Researchers measured Cs (Im-3m, bcc) and found that its unit cell is a = 6.1 Å.

Researchers measured Ru(NH3)5Cl3 and found that its unit cell is a = 13.418 Å, b = 10.501 Å, c = 6.777 Å.

When PuRh2 (Fd-3m, MgCu2 type) is measured, the unit cell is a = 7.488 Å.

When K4Cu4OCl10 (ponomarevite) is measured, the unit cell is a = 14.73 Å, b = 14.86 Å, c = 8.93 Å.